formula, source, unit cell
Al, experimental, a = 4.041 Å